- CsBr: Schottky defect formation energy (experimental) 46 kcal/mol